Experimental results

Dy2Pb(SiS4)2 (powder, calculated from X-ray cell) by measurement -> density 4.8 g/cm³
Pb3Sb8S15 (fülöppite, calculated from X-ray cell) by measurement -> density 5.2 g/cm³
Hf (printed as specific gravity) by measurement -> density 13 g/cm³
ZnO by measurement -> density 5.7 g/cm³
RbI (cubic, 260 K) by measurement -> density 3.6 g/cm³
Ca3Fe4(AsO4)4(OH)6(H2O)3 (arseniosiderite) by measurement -> density 3.6 g/cm³
OsO4 (C2, monoclinic) by measurement -> density 4.9 g/cm³
BaSi2O4(OH)2(H2O)2 (krauskopfite) by measurement -> density 3.1 g/cm³
MnZrF6 (directly measured density) by measurement -> density 3.2 g/cm³
Bi2Pb2Te5 (P-3m1, film, Pb2Bi2Se5 type, from lattice parameters) by measurement -> density 8.1 g/cm³
MnO2 (pyrolusite) by measurement -> density 5 g/cm³
Cu3VS4 (P-43m, sulvanite, calculated from cell) by measurement -> density 3.9 g/cm³
SiO2 (high tridymite (hexagonal, Z = 4), above 420 C) by measurement -> density 2.2 g/cm³
NaI (Tl-doped scintillator) by measurement -> density 3.7 g/cm³
Mn15Si26 (I-42d, tetragonal Mn15Si26 type) by measurement -> density 5.2 g/cm³
Cu3P (hexagonal) by measurement -> density 7.2 g/cm³
MgAl2O4 (Fd-3m, spinel, specific gravity, pure end member) by measurement -> density 3.5 g/cm³
ZnWO4 (P2/c) by measurement -> density 7.8 g/cm³
ZnSO4(H2O) (C2/c, gunningite, calculated from X-ray cell) by measurement -> density 3.3 g/cm³
BaZrO3 (cubic, theoretical (X-ray) density) by measurement -> density 6.3 g/cm³
Cu3HgPbBiSe5 (petrovicite, orthorhombic) by measurement -> density 7.8 g/cm³
SiO2 (amorphous, fused quartz glass, 293 K) by measurement -> density 2.2 g/cm³
(NH4)4UO2(CO3)3(H2O)2 (298 K) by measurement -> density 2.8 g/cm³
TlCl1.17Br0.83 (P212121) by measurement -> density 5.5 g/cm³